Experimental results

composition & method & unit cell \\
\hline
BiMnO3 (perovskite, triclinic perovskite pseudocell, a=c, 300 K) & experiment & a = 3.935 Å, c = 3.935 Å \\
Na2In2SiS6 (monoclinic) & experiment & c = 12.126 Å \\
Cu3YTe3 (P-3, trigonal) & experiment & a = 4.3 Å, c = 7.24 Å \\
Mn0.5V0.5Al2O4 (Fd-3m, spinel) & experiment & a = 8.277 Å \\
BaCoO2.85 (2H layered hexagonal) & experiment & a = 5.59 Å, c = 4.83 Å \\
Pb4(Al3Cu)(Si4O12)(Si0.5S0.5O4)(OH)7Cl(H2O)3 (bobmeyerite) & experiment & a = 13.969 Å, b = 14.243 Å, c = 5.893 Å \\
Bi12TiO20 & experiment & a = 10.176 Å \\
NaBi3O4Br2 (LiBi3O4Cl2 type) & experiment & a = 3.933 Å, c = 12.58 Å \\
PbI2 (P-3m1, CdI2 type) & experiment & a = 4.56 Å \\
GdAuPb (F-43m, powder, MgAgAs type) & experiment & a = 6.775 Å \\
Eu0.45Pr0.45Ca0.1Ba2Cu3O6.8 (powder, 293 K) & experiment & a = 3.858 Å, b = 3.897 Å, c = 11.724 Å \\
NbN (film, cubic, grown on MgO (100) at 400 °C) & experiment & a = 4.441 Å \\
RhMnSb (F-43m, C1_b half-Heusler, 298 K) & experiment & a = 6.152 Å \\
HgBa2Ca3Cu4O10 (P4/mmm, Hg-1234, 79% Hg site occupancy, excess oxygen) & experiment & a = 3.85 Å, c = 18.94 Å \\
Ca(Al2Si4)O12(H2O)4 (laumontite) & experiment & a = 14.9 Å, b = 13.2 Å, c = 7.55 Å \\
KH2PO4 (ferroelectric, 115 K) & experiment & a = 10.467 Å, b = 10.533 Å, c = 6.926 Å \\
Co(NO3)2(H2O)4 & experiment & a = 5.516 Å, b = 5.996 Å, c = 7.228 Å \\
Si3N4 (P31c, α) & experiment & a = 7.774 Å, c = 5.634 Å \\
YBa5Cu2O9 (orthorhombic) & experiment & a = 4.03 Å, b = 4.09 Å, c = 21.6 Å \\
MoC (α, cubic) & experiment & a = 4.28 Å \\
HoMn0.8Cr0.2O3 (orthorhombic GdFeO3 type, high-pressure synthesised phase) & experiment & a = 5.26 Å, b = 5.78 Å, c = 7.42 Å \\
Ni2PSn (T5, Ni2PSn type) & experiment & a = 12.825 Å \\
Nb2N (hexagonal close packed) & experiment & a = 3.058 Å, c = 4.961 Å \\
HCl (powder, I, face-centred cubic, 118.5 K) & experiment & a = 5.482 Å \\